Experimental results

composition	unit cell (measured)
BaCe0.9Nd0.1O3 (powder, orthorhombically distorted perovskite, pseudocubic cell parameter, oxygen content 3-delta)	a = 4.403 Å
CsScCl3 (P63/mmc, 2H hexagonal perovskite (CsNiCl3 type))	a = 7.35 Å, c = 6.045 Å
KCoF3 (perovskite, cubic or pseudocubic perovskite cell)	a = 4.069 Å
In2S3 (α, cubic, γ-Al2O3 type)	a = 5.36 Å
Ce (Fm-3m, fcc, Cu type, phase stable at room temperature)	a = 5.161 Å
CdSe (hexagonal, point group 6mm)	a = 4.298 Å
Bi2Pd (β, tetragonal)	a = 3.362 Å, c = 12.983 Å
AmSi1.88 (I41/amd, powder, alpha-ThSi2 type)	a = 4.019 Å, c = 13.688 Å
CrSi2 (grown from tin flux, composition CrSi1.96)	a = 4.426 Å, c = 6.375 Å
B5H11 (monoclinic)	a = 6.76 Å, b = 8.51 Å, c = 10.14 Å
ZnUO4	a = 6.492 Å, b = 6.994 Å, c = 6.574 Å
Cs11O3	a = 17.61 Å, b = 9.218 Å, c = 24.047 Å